compound, source, formation enthalpy [kJ/mol]
BaCrO4 (orthorhombic), measured, -1430
NaBF4 (298 K), measured, -1840
FeSi (298 K), measured, -79
NaAlO2 (298 K), measured, -1130
Al(OH)3 (298 K), measured, -1280
Cr2O3 (298 K), measured, -1140
"Cs2U2O7 (evaluated selection from several discrepant measurements, 298.15 K)", measured, -3220
"PbO (massicot, orthorhombic, 298 K)", measured, -218
LiN3, measured, 8.1
TiAl (298 K), measured, -73
"FeCl2(H2O)4 (P21/c, 298 K)", measured, -1550
PdO2(H2O)2 (amorphous), measured, -676